Laboratory data

composition	diffusion coefficient (experimental) [cm²/s]
Cu1.925Te (chemical diffusion coefficient, for Cu, 673 K)	0.00044
Ge (for As, 1048 K)	2.2e-11
HgSe (interdiffusion, metal saturated, extrapolated to pure compound, for Te, 723 K)	2e-14
Al (interdiffusion, near 0 at.% Zn, for Zn, 813 K)	6.1e-09